Measured properties

Q: What density has been measured for NaSr4(BN2)3 (cubic, calculated from X-ray cell)?
A: 3.754 g/cm³.

Q: What density has been measured for NaBr (80 K)?
A: 3.286 g/cm³.

Q: What density has been measured for FeS (P63/mmc, NiAs type)?
A: 4.84 g/cm³.

Task: give the experimental result for LiH (Fm-3m, rock-salt).
Answer: density 0.77 g/cm³

Task: give the experimental result for CuGaS2 (tetragonal).
Answer: density 4.45 g/cm³

Q: What density has been measured for V5Si3 (I4/mcm, D8m)?
A: 5.3 g/cm³.

Q: What density has been measured for Si3N4 (P31c, trigonal)?
A: 3.17 g/cm³.

Task: give the experimental result for SbTaO4 (stibiotantalite, specific gravity).
Answer: density 7.5 g/cm³